Values from experiment

[experimental] TiC: melting point = 3080 °C